Rb (body-centered cubic) by measurement -> density 1.532 g/cm³
Cs3AgGe4Se10(H2O)2 (tetragonal, calculated from X-ray cell) by measurement -> density 4.19 g/cm³
Co(BF4)2(H2O)6 (printed as specific gravity) by measurement -> density 2.081 g/cm³
K4V(CN)6NO(KOH)0.5(H2O)0.5 (P-4) by measurement -> density 1.93 g/cm³
Al3(OH)3(PO4)2(H2O)5 (Pnma, wavellite, calculated from X-ray cell) by measurement -> density 2.37 g/cm³
Fe (Im-3m, bcc, 298 K) by measurement -> density 7.86 g/cm³
K2GeTe4 (monoclinic, directly measured) by measurement -> density 4.23 g/cm³
CaO (ceramic, true density) by measurement -> density 3.32 g/cm³
CoSO4(H2O)7 (specific gravity relative to water) by measurement -> density 1.924 g/cm³
K2GeSe4 (monoclinic, X-ray density) by measurement -> density 3.65 g/cm³
Xe (solid, solid at the melting point) by measurement -> density 3.41 g/cm³
MnSn(BO3)2 (R-3, tusionite, dolomite type, measured specific gravity) by measurement -> density 4.73 g/cm³
PbWO4 (P21/c, II (wolframite type), calculated from cell) by measurement -> density 8.45 g/cm³
Cs2NaLaCl6 (elpasolite, Ce-doped) by measurement -> density 3.26 g/cm³
KAlSi3O8 (orthoclase, natural mineral) by measurement -> density 2.574 g/cm³
Ti60Be35Si5 (amorphous, metallic glass) by measurement -> density 3.9 g/cm³
CuNd3GeSe7 (hexagonal, calculated from X-ray cell) by measurement -> density 6.403 g/cm³
La (P63/mmc, double hcp, 293 K) by measurement -> density 6.16 g/cm³
Na2CdGe2S6 (monoclinic, calculated from X-ray cell) by measurement -> density 3.121 g/cm³
CaMn(HAsO4)2(H2O)2 (P-1, fluckite, measured specific gravity) by measurement -> density 3.05 g/cm³
LaBe13 by measurement -> density 2.98 g/cm³
K2Mo3O10 (C2/c, experimental density) by measurement -> density 3.6 g/cm³
Ca5Si6O17(H2O)5 (tobermorite) by measurement -> density 2.44 g/cm³
B2O (P3, trigonal, diamond-type) by measurement -> density 2.48 g/cm³
Al(ClO4)3 (298 K) by measurement -> density 2.209 g/cm³
U (depleted uranium) by measurement -> density 18.95 g/cm³
N2 (solid, solid at melting point, 63.15 K) by measurement -> density 0.9426 g/cm³
BiOCl (described as white, amorphous, 288 K) by measurement -> density 7.72 g/cm³
KNO3 (α, 289 K) by measurement -> density 2.11 g/cm³
Pu (ε, cubic, phase stable 476 to 639.5 C) by measurement -> density 16.51 g/cm³
Bi2S3 (Pnma, orthorhombic) by measurement -> density 6.73 g/cm³
Mg2SiO4 (olivine) by measurement -> density 3.27 g/cm³